Values from experiment

When GaAs (for Cu) is measured, the activation energy of diffusion is 0.5 eV. Researchers measured Ta (average of experimental values, interstitial solute, for N) and found that its activation energy of diffusion is 1.7 eV. Researchers measured GaAs (high Si concentration, SiO2 cap, for Si) and found that its activation energy of diffusion is 2.5 eV. Researchers measured NbH0.9 (β, for H, 243 to 393 K) and found that its activation energy of diffusion is 0.24 eV. When KAlSi3O8 (orthoclase, for K, 773 to 1073 K) is measured, the activation energy of diffusion is 3 eV. When InP (for Au, 873 to 1093 K) is measured, the activation energy of diffusion is 0.48 eV. When Si (low dopant concentration, below 1e18 cm-3, for Al) is measured, the activation energy of diffusion is 3.4 eV. Researchers measured CdTe (Cd-saturated, for Te, 783 to 1203 K) and found that its activation energy of diffusion is 1.4 eV.